[measured] C (atomisation enthalpy): cohesive energy = 716.68 kJ/mol
[measured] Fe(OH)3 (298 K): cohesive energy = 2639.8 kJ/mol